Reported measurements

- Nb0.6Ti0.4 (interdiffusion, from smoothed plot against composition, for Nb, 1273 to 1863 K): diffusion prefactor D0 (measured) 0.0032 cm²/s
- Se (for S, in the basal plane, 333 to 363 K): diffusion prefactor D0 (measured) 1700 cm²/s
- LiGa (β, 50 atom% Li, from NMR jump time assuming vacancy mechanism, for Li): diffusion prefactor D0 (measured) 5.1e-06 cm²/s
- Fe (polycrystal, α, ferromagnetic, for Sn, 973 to 1033 K): diffusion prefactor D0 (measured) 5.4 cm²/s
- Al (for Mn, 730 to 933 K): diffusion prefactor D0 (measured) 104 cm²/s
- Cd (for Zn, along c, 428 to 593 K): diffusion prefactor D0 (measured) 0.13 cm²/s
- Ti (polycrystal, β, second of two Arrhenius terms, for V, 1173 to 1818 K): diffusion prefactor D0 (measured) 1.4 cm²/s
- Si (low dopant concentration, below 1e18 cm-3, for Ga): diffusion prefactor D0 (measured) 0.37 cm²/s
- Au0.495Cd0.505 (for Cd, 713 to 823 K): diffusion prefactor D0 (measured) 0.22 cm²/s
- Fe (for S, 1223 to 1523 K): diffusion prefactor D0 (measured) 1.7 cm²/s
- Si (substitutional, for Au): diffusion prefactor D0 (measured) 0.00275 cm²/s
- Al2O3 (self-diffusion, annealed in air, for Al, 1943 to 2173 K): diffusion prefactor D0 (measured) 28 cm²/s